When NaLi1.5Al7.5(BO3)3Si6O18(OH)4 (R3m, elbaite) is measured, the unit cell is a = 15.84 Å, c = 7.1 Å.
When MnF2 (powder, MnF2 IV, α-PbO2 type, phase-pure, prepared at 80 kbar and 600 C) is measured, the unit cell is a = 4.954 Å, b = 5.822 Å, c = 5.403 Å.
When Ca(OH)2 (P-3m1, portlandite) is measured, the unit cell is a = 3.585 Å, c = 4.895 Å.
When Ba3MgNb2O9 (P-3m1, 1:2 ordered hexagonal perovskite) is measured, the unit cell is a = 5.775 Å, c = 7.088 Å.
Researchers measured WSCl4 (triclinic cell) and found that its unit cell is a = 8.278 Å, b = 6.092 Å, c = 6.923 Å.
Researchers measured Ca6Fe2(SO4)3(OH)12(H2O)26 (ettringite type (AFt)) and found that its unit cell is a = 11.182 Å, c = 22.008 Å.
When LiRhTiO4 (Fd-3m, spinel) is measured, the unit cell is a = 8.36 Å.
When Al(OH)3 (nordstrandite) is measured, the unit cell is a = 8.752 Å, b = 5.069 Å, c = 10.244 Å.
When ZrH2 (I4/mmm, tetragonal) is measured, the unit cell is a = 3.52 Å, c = 4.45 Å.
When TmFe10Si2 (I4/mmm, ThMn12 type) is measured, the unit cell is a = 8.369 Å, c = 4.733 Å.
Researchers measured FeO(OH) (γ, lepidocrocite) and found that its unit cell is a = 3.07 Å, b = 12.53 Å, c = 3.876 Å.
When TlCoF3 (perovskite, cubic or pseudocubic perovskite cell) is measured, the unit cell is a = 4.138 Å.
When CuDy3GeS7 (hexagonal) is measured, the unit cell is a = 9.87 Å.
When HfH1.70 (Fm-3m, cubic, CaF2 type, 63.0 at.% H) is measured, the unit cell is a = 4.708 Å.
When CoPt (P4/mmm, L1_0) is measured, the unit cell is a = 3.77 Å, c = 3.7 Å.
Researchers measured Ti50Pd42Fe8 (9R martensite, monoclinic) and found that its unit cell is a = 4.67 Å, b = 2.88 Å, c = 20.54 Å.
Researchers measured Sc5Cl8C and found that its unit cell is a = 17.8 Å, b = 3.526 Å, c = 12.052 Å.
Researchers measured Tb2Co7B3 (P6/mmm, 298 K) and found that its unit cell is a = 5.057 Å.
When YBa2Cu3O7 (average of several reports) is measured, the unit cell is b = 3.87 Å, c = 11.67 Å.
Researchers measured MgSiO3 (clinoenstatite) and found that its unit cell is a = 9.61 Å, b = 8.82 Å, c = 5.2 Å.
Researchers measured Ti2GaN (hexagonal) and found that its unit cell is a = 3.004 Å.
Researchers measured NaAlSi5O12(H2O)3 (mordenite) and found that its unit cell is a = 18.1 Å, b = 20.5 Å, c = 7.5 Å.
When AlP (F-43m, powder, sphalerite, pulverized epitaxial film) is measured, the unit cell is a = 5.463 Å.
Researchers measured SbSeBr (SbSI type) and found that its unit cell is a = 8.3 Å, b = 3.95 Å, c = 10.2 Å.
Researchers measured Cs2NaBi(NO2)6 (J2_1 or related structure) and found that its unit cell is a = 11.15 Å.
When Gd2SiO5 is measured, the unit cell is a = 9.111 Å.
Researchers measured Cd (hcp, 293 K) and found that its unit cell is a = 2.979 Å, c = 5.616 Å.
Researchers measured MgKPO4 and found that its unit cell is a = 8.582 Å, b = 5.08 Å, c = 19.02 Å.
When InP (F-43m, zincblende, 298 K) is measured, the unit cell is a = 5.867 Å.
When Tl0.75Pb0.25Sr2YCu2O7 is measured, the unit cell is a = 3.83 Å, c = 12.031 Å.
Researchers measured Na2Fe(SO4)2(OH)(H2O) (metasideronatrite) and found that its unit cell is a = 7.36 Å, c = 7.08 Å.
When Nd2Fe17C3 is measured, the unit cell is a = 8.8 Å, c = 12.6 Å.